Re (enthalpy of atomization at 25 C, 298 K) by measurement -> cohesive energy 782 kJ/mol
Fe (enthalpy of atomization at 298 K, 298 K) by measurement -> cohesive energy 418 kJ/mol
C (enthalpy of atomization of the standard state, 298 K) by measurement -> cohesive energy 715 kJ/mol
C (enthalpy of atomization) by measurement -> cohesive energy 715 kJ/mol
W (bcc, heat of sublimation at 298 K, 298.13 K) by measurement -> cohesive energy 859.8 kJ/mol
Ni (enthalpy of formation of gaseous atoms at 298 K, 298.15 K) by measurement -> cohesive energy 429.7 kJ/mol
Ti (sublimation enthalpy) by measurement -> cohesive energy 470 kJ/mol
Ar (fcc, extrapolated to 0 K and zero pressure, 0 K) by measurement -> cohesive energy 7.74 kJ/mol
Se (enthalpy of atomisation) by measurement -> cohesive energy 227.1 kJ/mol
FeS2 (298 K) by measurement -> cohesive energy 1152.1 kJ/mol
Pd (standard enthalpy of atomization) by measurement -> cohesive energy 376.6 kJ/mol
C (diamond) by measurement -> cohesive energy 712.3 kJ/mol